The bandgap is 2.38 eV for MgEr2S4 and 4.06 eV for MgWO4.